Laboratory data

According to lab measurements, GaSb (F-43m, sphalerite, direct, 300 K) has a band gap of 0.7 eV.